Si (density-of-states, single valley) was studied experimentally, and its electron mass equals 0.33 m_e.
SrTiO3 (density-of-states, all ellipsoids, n-type reduced or doped, 78 K) was studied experimentally, and its electron mass equals 6 m_e.
As measured, CdS (300 K) is found to have an electron mass of 0.2 m_e.
CdTe (F-43m, zincblende, band edge) was studied experimentally, and its electron mass equals 0.0963 m_e.
Ge (density-of-states, single valley) was studied experimentally, and its electron mass equals 0.22 m_e.
AgCl was studied experimentally, and its electron mass equals 0.43 m_e.
Si (Fd-3m, diamond, transverse) was studied experimentally, and its electron mass equals 0.2 m_e.
As measured, Si (normal to (100) surface, lowest inversion-layer subband, longitudinal) is found to have an electron mass of 0.92 m_e.
InSb was studied experimentally, and its electron mass equals 0.0133 m_e.
SiC (6H, conductivity) was studied experimentally, and its electron mass equals 0.57 m_e.
As measured, PbTe (mean value) is found to have an electron mass of 0.22 m_e.
PbS (fcc, longitudinal) was studied experimentally, and its electron mass equals 0.104 m_e.
ZnO (P63mc, wurtzite, polaron mass, 80 K) was studied experimentally, and its electron mass equals 0.3 m_e.
Cd3P2 (1.1e+18 carriers per cm³, density-of-states) was studied experimentally, and its electron mass equals 0.0487 m_e.
Ti0.99Nb0.01O2 (I41/amd, film, anatase, Drude fit, degenerately Nb-doped, epitaxial (012) film, along a) was studied experimentally, and its electron mass equals 0.5 m_e.
As measured, ZnS (cubic) is found to have an electron mass of 0.34 m_e.
HgTe (F-43m, zincblende, semimetal with inverted bands, 77 K) was studied experimentally, and its electron mass equals 0.029 m_e.
As measured, Ag2S (polycrystal, α, acanthite) is found to have an electron mass of 0.286 m_e.
AlSb (300 K) was studied experimentally, and its electron mass equals 0.39 m_e.
As measured, CdTlSe2 (α (trigonal)) is found to have an electron mass of 0.11 m_e.
As measured, PbSe (Fm-3m, NaCl type, transverse, 300 K) is found to have an electron mass of 0.039 m_e.
InP was studied experimentally, and its electron mass equals 0.082 m_e.
As measured, BaO (600 K) is found to have an electron mass of 0.59 m_e.
CdTe (zincblende) was studied experimentally, and its electron mass equals 0.1 m_e.